Measurements on GaAs ((100) face, n-type, clean surface, with Ag) yield a Schottky barrier for electrons of 0.82 eV.

Measurements on SiO2 (amorphous, film, zero oxide field, with Al) yield a Schottky barrier for electrons of 3.2 eV.

By experiment, one obtains for Si (n-type Si, with Ta) a Schottky barrier for electrons of 0.58 eV.

Measurements on ZnO ((0001) face, n-type, with Au) yield a Schottky barrier for electrons of 0.65 eV.

Measurements on PbO (n-type, highest reported value, with Ni, 300 K) yield a Schottky barrier for electrons of 0.96 eV.

By experiment, one obtains for GaAs ((100) face, n-type, no interlayer, with Pd) a Schottky barrier for electrons of 0.93 eV.

Measurements on GaAs (n-type, with Pb) yield a Schottky barrier for electrons of 0.8 eV.

Measurements on ZnSe (n-type, highest reported value, with Pb, 300 K) yield a Schottky barrier for electrons of 1.1 eV.

Measurements on GaN (n-type, chemically cleaned, air-exposed, with Re) yield a Schottky barrier for electrons of 1.1 eV.

By experiment, one obtains for SrTiO3 (film, (001) face, Nb-doped n-type SrTiO3 substrate, with SrVO3) a Schottky barrier for electrons of 0.9 eV.

By experiment, one obtains for Si (n-type, with Al) a Schottky barrier for electrons of 0.6 eV.

Measurements on InP ((001) face, n-type, laterally homogeneous contact, from barrier versus ideality factor, with Au) yield a Schottky barrier for electrons of 0.53 eV.

By experiment, one obtains for SiC (P63mc, film, (0001) face, 1.5e+18 carriers per cm³, 6H, n-type epilayer, Si-face, as-deposited Ti/TiN/Pt contact, with Ti) a Schottky barrier for electrons of 0.74 eV.

Measurements on Si ((001) face, laterally homogeneous, image-force corrected, with TiSi2) yield a Schottky barrier for electrons of 0.64 eV.

Measurements on SiC (P63mc, 4H, n-type, with Ni2Si, 300 K) yield a Schottky barrier for electrons of 1.4 eV.

Measurements on In0.1Ga0.9N (film, 6e+17 carriers per cm³, n-type, Ir/Au bilayer contact, annealed at 400 C, with Ir) yield a Schottky barrier for electrons of 0.74 eV.

Measurements on GaN (n-type, NH4OH-treated surface, ideality factor near 1, with Au) yield a Schottky barrier for electrons of 1 eV.

By experiment, one obtains for CdTe (n-type, chemically etched surface slightly Te-deficient, with Sb, 298 K) a Schottky barrier for electrons of 0.93 eV.

Measurements on ZnO ((0001) face, Zn-polar, ideality factor 1.1, with Pt) yield a Schottky barrier for electrons of 0.96 eV.

By experiment, one obtains for GaAs ((110) face, n-type, clean surface, with Ag) a Schottky barrier for electrons of 1 eV.

Measurements on GaP (n-type, with Pt, 300 K) yield a Schottky barrier for electrons of 1.4 eV.

Measurements on SiC (P63mc, 1.7e+17 carriers per cm³, 4H, n-type, unannealed contact, ideality factor 1.06, with Ti) yield a Schottky barrier for electrons of 0.62 eV.

Measurements on SiC (P63mc, 6H, n-type, with Au) yield a Schottky barrier for electrons of 1.4 eV.

By experiment, one obtains for Si (n-type Si, with Cr) a Schottky barrier for electrons of 0.6 eV.

By experiment, one obtains for Ta2O5 (film, assuming effective mass 0.5 m0, with W) a Schottky barrier for electrons of 1.3 eV.

Measurements on Ga2O3 (β, n-type, unintentionally doped, with Pt) yield a Schottky barrier for electrons of 1.2 eV.

Measurements on MgO (from measured valence offset and MgO gap 7.83 eV, with Fe) yield a Schottky barrier for electrons of 3.8 eV.

Measurements on PbO (n-type, highest reported value, with Pb, 300 K) yield a Schottky barrier for electrons of 0.95 eV.

Measurements on SiO2 (amorphous, film, zero oxide field, with Ni) yield a Schottky barrier for electrons of 3.7 eV.

Measurements on SrBi2Ta2O9 (film, PECVD film on Pt/SiO2/Si, with Pt) yield a Schottky barrier for electrons of 0.8 eV.

Measurements on Ge (n-type, no interlayer, with Al) yield a Schottky barrier for electrons of 0.62 eV.

By experiment, one obtains for Si (n-type, cleaved surface, metal deposited in UHV, with Pt) a Schottky barrier for electrons of 0.81 eV.